Task: give the experimental result for MoS2 (P63/mmc, polycrystal, molybdenite, pellet, 95% dense, 300 to 810 K).
Answer: linear thermal expansion coefficient 5.84 10⁻⁶/K

Q: What linear thermal expansion coefficient has been measured for Al2O3 (ceramic, 99% alumina, sintered, not fully dense, 298 to 773 K)?
A: 7.3 10⁻⁶/K.

Task: give the experimental result for V (body-centered cubic, 298 to 1273 K).
Answer: linear thermal expansion coefficient 10.7 10⁻⁶/K

Task: give the experimental result for YLiF4 (I41/a, scheelite, along a, 300 K).
Answer: linear thermal expansion coefficient 13.3 10⁻⁶/K

Q: What linear thermal expansion coefficient has been measured for B4C (mean coefficient)?
A: 5.5 10⁻⁶/K.

Q: What linear thermal expansion coefficient has been measured for LaF3 (hexagonal)?
A: 17 10⁻⁶/K.

Q: What linear thermal expansion coefficient has been measured for MoSi2 (along c)?
A: 9.4 10⁻⁶/K.

Task: give the experimental result for BaPrCo1.9Sc0.1O6 (double perovskite, oxygen-deficient (O6-delta), low-temperature range, 303 to 573 K).
Answer: linear thermal expansion coefficient 16 10⁻⁶/K

Q: What linear thermal expansion coefficient has been measured for InSe (in the basal plane, 150 K)?
A: 11.25 10⁻⁶/K.

Task: give the experimental result for Pb (473 K).
Answer: linear thermal expansion coefficient 31.2 10⁻⁶/K

Task: give the experimental result for Zn (along c, 150 K).
Answer: linear thermal expansion coefficient 65 10⁻⁶/K

Q: What linear thermal expansion coefficient has been measured for B4C (273 to 1073 K)?
A: 5.7 10⁻⁶/K.

Task: give the experimental result for CuInSe2 (I-42d, chalcopyrite, along a, 273 K).
Answer: linear thermal expansion coefficient 8.32 10⁻⁶/K

Q: What linear thermal expansion coefficient has been measured for Th (Fm-3m, fcc)?
A: 11.1 10⁻⁶/K.

Q: What linear thermal expansion coefficient has been measured for SiO2 (amorphous, SRM739 fused silica, 293 K)?
A: 0.48 10⁻⁶/K.

Task: give the experimental result for UO2 (particle size 15-20 um, on heating, 300 to 673 K).
Answer: linear thermal expansion coefficient 9.03 10⁻⁶/K

Task: give the experimental result for Ba3Bi2(BO3)4 (along b, 973 K).
Answer: linear thermal expansion coefficient -2 10⁻⁶/K

Task: give the experimental result for Ti (commercially pure).
Answer: linear thermal expansion coefficient 8 10⁻⁶/K

Q: What linear thermal expansion coefficient has been measured for Ni (973 to 1073 K)?
A: 17.7 10⁻⁶/K.

Task: give the experimental result for Te (hexagonal, along c).
Answer: linear thermal expansion coefficient -1.6 10⁻⁶/K

Q: What linear thermal expansion coefficient has been measured for Mo (mean, from total elongation 0-100 °C, 273 to 373 K)?
A: 5.2 10⁻⁶/K.

Q: What linear thermal expansion coefficient has been measured for Cu0.9555Sn0.0445 (polycrystal, 8 wt% Sn, 293 to 573 K)?
A: 18.2 10⁻⁶/K.

Q: What linear thermal expansion coefficient has been measured for Y (293 K)?
A: 9.5 10⁻⁶/K.

Task: give the experimental result for AgGaTe2 (I-42d, chalcopyrite).
Answer: linear thermal expansion coefficient 4.2 10⁻⁶/K

Task: give the experimental result for CuBr (cubic, 298 K).
Answer: linear thermal expansion coefficient 20.7 10⁻⁶/K

Q: What linear thermal expansion coefficient has been measured for Si3N4 (ceramic, sintered, mean over range, 0 to 1300 K)?
A: 3.3 10⁻⁶/K.

Task: give the experimental result for Fe3C (298 K).
Answer: linear thermal expansion coefficient 6 10⁻⁶/K

Task: give the experimental result for LiAlO2 (γ, tetragonal, along a).
Answer: linear thermal expansion coefficient 7.1 10⁻⁶/K

Task: give the experimental result for Ag0.964Sb0.036 (well-annealed alloy, 4 wt% Sb, provisional, 650 K).
Answer: linear thermal expansion coefficient 22.4 10⁻⁶/K

Task: give the experimental result for VOBr (along a, 78 to 300 K).
Answer: linear thermal expansion coefficient 6.7 10⁻⁶/K

Task: give the experimental result for SiC (F-43m, 3C).
Answer: linear thermal expansion coefficient 3.9 10⁻⁶/K

Task: give the experimental result for Pt0.899Ir0.101 (273 to 1773 K).
Answer: linear thermal expansion coefficient 10.8 10⁻⁶/K